composition, source, activation energy of diffusion [eV]
"Fe (bcc, for C)", experimental, 0.9076
"KC8 (disordered lattice-liquid phase above Tc, assumes S(Q)=1 at 1.1 A^-1, for K, in the basal plane, 623 to 698 K)", experimental, 0.18
CaF2 (for Ca), experimental, 4.37
"PbI2 (for Pb, 387 to 438 K)", experimental, 1.3009